Experimental results

Experiments find that BaSO4 has a bulk modulus of 63 GPa.

Experiment gives Al0.1CoCrFeNi (polycrystal, fcc, cold-rolled 50%, textured, along transverse direction) a bulk modulus of 146.86 GPa.

Experiments find that InP (F-43m, zincblende, from measured elastic constants, 300 K) has a bulk modulus of 71.1 GPa.

Experiment gives CsI (Pm-3m, CsCl type, adiabatic, from single-crystal constants, 286 K) a bulk modulus of 12.6 GPa.

Experiments find that Cu0.829Zn0.171 (from single-crystal elastic constants, 300 K) has a bulk modulus of 123.1 GPa.

Experiment gives Na (Im-3m, bcc, 298 K) a bulk modulus of 6.86 GPa.

Experiments find that CaO (adiabatic, 300 K) has a bulk modulus of 112 GPa.

Experiment gives BaSO4 (barite, isotropic polycrystalline average) a bulk modulus of 53 GPa.

Experiment gives CuFeO2 (powder, delafossite, 3rd-order Birch-Murnaghan fit) a bulk modulus of 156 GPa.

Experiment gives PuBi (Fm-3m, NaCl type) a bulk modulus of 61 GPa.

Experiment gives Ca3Al2(SiO4)3 (grossular, adiabatic) a bulk modulus of 168 GPa.

Experiment gives Pd a bulk modulus of 193 GPa.

Experiment gives KCl (Fm-3m, NaCl type, extrapolated to 0 K, 0 K) a bulk modulus of 19.7 GPa.

Experiments find that Ce (γ, 298 K) has a bulk modulus of 21.5 GPa.

Experiment gives ZrGeO4 a bulk modulus of 238 GPa.

Experiments find that BaFe1.6Cr0.4As2 (collapsed tetragonal, high-pressure phase, extrapolated to zero pressure, 298 K) has a bulk modulus of 134.5 GPa.

Experiment gives Si (polycrystal, isotropic aggregate, averaged from measured single-crystal elastic constants, 300 K) a bulk modulus of 97.9 GPa.

Experiments find that SrO (polycrystal, cubic, 293 K) has a bulk modulus of 82 GPa.

Experiment gives Mg0.9Fe0.1SiO3 (orthorhombic perovskite, isothermal, Birch-Murnaghan fit, K' = 3.9, 298 K) a bulk modulus of 266 GPa.

Experiment gives SrTiO3 (polycrystal, cubic, 293 K) a bulk modulus of 183 GPa.

Experiment gives Pb (P63/mmc, hcp, high-pressure phase, extrapolated to zero pressure) a bulk modulus of 46.63 GPa.

Experiment gives BC2N (polycrystal, cubic, nanocrystalline) a bulk modulus of 259 GPa.

Experiment gives SiC (ceramic, armour-grade tile, density 3.154 g/cm3) a bulk modulus of 198 GPa.

Experiments find that Au (from single-crystal elastic constants, 75 K) has a bulk modulus of 179.3 GPa.